Measured properties

[lab-measured] CuO (O 1s, for O): core-level binding energy = 530.3 eV
[lab-measured] KIO4 (3p, charging-corrected, relative to vacuum, for K): core-level binding energy = 21.8 eV
[lab-measured] NiO (2p3/2, lower-energy of two listed peaks, for Ni): core-level binding energy = 854 eV
[lab-measured] Ge (M3 (3p3/2), for Ge): core-level binding energy = 122 eV
[lab-measured] Fe (2p1/2, apparently relative to vacuum level, for Fe): core-level binding energy = 725.15 eV
[lab-measured] Cs (5s, for Cs): core-level binding energy = 23 eV
[lab-measured] Au (4f7/2, energy-scale calibration reference, for Au): core-level binding energy = 84 eV
[lab-measured] Pm (3p1/2, for Pm): core-level binding energy = 1472 eV
[lab-measured] BaO (film, 1s, for O): core-level binding energy = 527.6 eV
[lab-measured] U (6s, for U): core-level binding energy = 45 eV
[lab-measured] Eu(IO3)3 (3d3/2, relative to vacuum level, for Eu): core-level binding energy = 1172.6 eV
[lab-measured] Ni (film, 2p3/2, metallic Ni main peak, coating after CVD in CH4/H2, for Ni): core-level binding energy = 853 eV